TiO2 (in the basal plane, 298 K) was studied experimentally, and its linear thermal expansion coefficient equals 7.4 10⁻⁶/K.
As measured, Y2O3 (873 K) is found to have a linear thermal expansion coefficient of 7.7 10⁻⁶/K.
Cu2GeSe3 (polycrystal, high-temperature cubic) was studied experimentally, and its linear thermal expansion coefficient equals 8.4 10⁻⁶/K.
As measured, Y (hexagonal, along c, 298 K) is found to have a linear thermal expansion coefficient of 19.2 10⁻⁶/K.
Ta (Im-3m, bcc, 300 to 1673 K) was studied experimentally, and its linear thermal expansion coefficient equals 7.3 10⁻⁶/K.
As measured, Se (cast, 313 K) is found to have a linear thermal expansion coefficient of 36.8 10⁻⁶/K.
As measured, Mn3AgN (antiperovskite, negative expansion at magnetic transition, 240 to 280 K) is found to have a linear thermal expansion coefficient of -14 10⁻⁶/K.
Cu (hard-drawn) was studied experimentally, and its linear thermal expansion coefficient equals 18 10⁻⁶/K.
YVO4 (along c, 300 K) was studied experimentally, and its linear thermal expansion coefficient equals 8.5 10⁻⁶/K.
Sn (298 K) was studied experimentally, and its linear thermal expansion coefficient equals 20.93 10⁻⁶/K.
As measured, LaNi0.6Co0.4O3 (perovskite) is found to have a linear thermal expansion coefficient of 14.3 10⁻⁶/K.
BeO (hexagonal, 293 K) was studied experimentally, and its linear thermal expansion coefficient equals 6.4 10⁻⁶/K.
SiC (ceramic, 97% dense, 293 to 773 K) was studied experimentally, and its linear thermal expansion coefficient equals 4 10⁻⁶/K.
Cu0.706Zn0.294 (polycrystal, rolled 70/30 brass) was studied experimentally, and its linear thermal expansion coefficient equals 18.7 10⁻⁶/K.
Cu (polycrystal, commercially pure, 293 to 373 K) was studied experimentally, and its linear thermal expansion coefficient equals 16.92 10⁻⁶/K.
As measured, TiN (film, industrial PVD coating) is found to have a linear thermal expansion coefficient of 9.4 10⁻⁶/K.
As measured, Nd2O3 (hexagonal, 298 to 1073 K) is found to have a linear thermal expansion coefficient of 11.8 10⁻⁶/K.
As measured, Hg (solid, along c, 133 K) is found to have a linear thermal expansion coefficient of 46.6 10⁻⁶/K.
As measured, SiC (ceramic, sintered) is found to have a linear thermal expansion coefficient of 2.8 10⁻⁶/K.
As measured, U (α, along b, 298 to 923 K) is found to have a linear thermal expansion coefficient of -9.31 10⁻⁶/K.
Au (1000 K) was studied experimentally, and its linear thermal expansion coefficient equals 17.5 10⁻⁶/K.
SiC (probably with about 2 wt% BeO additive, 298 K) was studied experimentally, and its linear thermal expansion coefficient equals 3.7 10⁻⁶/K.
As measured, Pr0.7Sr0.3Co0.2Fe0.4Al0.4O3 (ceramic, cubic perovskite, in air, oxygen content 3-delta, 373 to 973 K) is found to have a linear thermal expansion coefficient of 16.3 10⁻⁶/K.
As measured, NaCl is found to have a linear thermal expansion coefficient of 48 10⁻⁶/K.
As measured, YCa4O(BO3)3 (along a, 293 to 1173 K) is found to have a linear thermal expansion coefficient of 9.9 10⁻⁶/K.
Si3N4 (ceramic, α, mean up to this temperature) was studied experimentally, and its linear thermal expansion coefficient equals 2.1 10⁻⁶/K.
As measured, Ca5(PO4)3OH (apatite, along c, 298 to 1173 K) is found to have a linear thermal expansion coefficient of 12.8 10⁻⁶/K.
As measured, Mn0.94Fe0.06NiGe (average, 175 to 231 K) is found to have a linear thermal expansion coefficient of 0.6 10⁻⁶/K.
As measured, Al4.78Si1.22O9.61 (mullite, along b, 573 to 1173 K) is found to have a linear thermal expansion coefficient of 5.6 10⁻⁶/K.
As measured, Au (103 K) is found to have a linear thermal expansion coefficient of 11.7 10⁻⁶/K.
As measured, FeBO3 (R-3c, powder, calcite type, along c, 673 to 873 K) is found to have a linear thermal expansion coefficient of 8.2575 10⁻⁶/K.
U (α, along c, 273 to 935 K) was studied experimentally, and its linear thermal expansion coefficient equals 31.3 10⁻⁶/K.